Reported measurements

formula, source, piezoelectric coefficient d33 [pC/N]
LiTaO3, measured, 8.9
"PbMg0.2333Nb0.4667Ti0.3O3 (commercial PMN-30PT, SICCAS, [001]-oriented, along [001])", measured, 2000
Na0.395K0.07Bi0.465Ba0.07TiO3 (ceramic), measured, 135
"PbTi0.441Zr0.539Cd0.01W0.01O3 (ceramic, poled)", measured, 220
Pb(Zn0.3183Nb0.6367)Ti0.045O3, measured, 2140
"BaTiO3 (ceramic, poled ceramic)", measured, 190
"PbZn0.3333Nb0.6667O3 (along [111], 298 K)", measured, 83
"AlN (film, effective, converse effect, sputtered film)", measured, 4.25
"Bi3.93Ti2.9W0.1O12 (ceramic, MnO2 added, before 500 °C exposure, 298 K)", measured, 17
Na0.5Bi4.5Ti4O15 (with 0.5 wt% CeO2 added), measured, 28
"Na0.395K0.1Bi0.505Ti0.995Fe0.005O3 (ceramic, poled, maximum over DC poling field)", measured, 160
Na0.5Bi4.5Ti4O15 (0.5 wt% CeO2 added), measured, 28
"Sr2Bi4Ti5O18 (ceramic, bismuth layer-structured, m = 5, orthorhombic, poled, grain-oriented, hot-forged)", measured, 50
Bi0.5K0.5TiO3 (ceramic), measured, 74
"K0.49Na0.49Li0.02NbO3 (ceramic, perovskite, textured, F001 98%)", measured, 192
K0.5Na0.5Nb0.7Ta0.3O3, measured, 61
"(Pb0.94Sr0.06)(Ti0.47Zr0.53)O3 (ceramic, perovskite, poled ceramic, 298 K)", measured, 289
"Bi3NbTiO9 (ceramic, Aurivillius, textured 70%, hot pressed)", measured, 12
"Pb(Ti0.465Zr0.535)O3 (ceramic, near morphotropic phase boundary)", measured, 200
"K0.47Na0.47Li0.06NbO3 (ceramic, perovskite, 298 K)", measured, 235
"PbTiO3 (ceramic, poled)", measured, 51
"PbTiO3 (tetragonal 4mm, approximate, intrinsic effect)", measured, 120
"PbMg0.1933Nb0.3867Ti0.42O3 (tetragonal perovskite, single-domain, 298 K)", measured, 260
"Bi4Ti2.98V0.02O12 (ceramic, bismuth layer-structured, m=3, poled, hot-forged grain-oriented ceramic, over 95% dense, 298 K)", measured, 40.1
"Na0.5K0.5NbO3 (ceramic, perovskite, orthorhombic, poled, hot pressed)", measured, 160
"K0.5Na0.5NbO3 (ceramic, hot-pressed, dense ceramic)", measured, 160
"ZnO (P63mc, wurtzite, accepted value, along c)", measured, 12.4
"Ba0.89Bi0.055K0.055TiO3 (ceramic, perovskite)", measured, 36
"PbZr0.53Ti0.47O3 (ceramic, bulk ceramic, approximate value)", measured, 200
"Pb(Zn0.3067Nb0.6133Ti0.08)O3 (rhombohedral perovskite, poled along measurement direction, along [111])", measured, 82
ZnO, measured, 11.67
"Bi0.36Pb0.64Sc0.3564Zr0.0036Ti0.64O3 (ceramic, perovskite)", measured, 476